Measured properties

KCl (Fm-3m, rock salt, Hill average from single-crystal elastic constants, 298 K) | lab-measured | Poisson's ratio 0.28
Fe (99.97% purity) | lab-measured | Poisson's ratio 0.28
MgAl2O4 (isotropic aggregate average, 700 K) | lab-measured | Poisson's ratio 0.278
Si3N4 (ceramic, hot-pressed, typical value) | lab-measured | Poisson's ratio 0.3
MgAl2O4 (polycrystal, spinel, 293 K) | lab-measured | Poisson's ratio 0.26
TiZrHfBeCuNi (amorphous) | lab-measured | Poisson's ratio 0.354
Mg1.7Fe0.22SiH0.16O4 (Fd-3m, hydrous ringwoodite, aggregate average from single-crystal stiffnesses, 298 K) | lab-measured | Poisson's ratio 0.256
TlCl (Pm-3m) | lab-measured | Poisson's ratio 0.33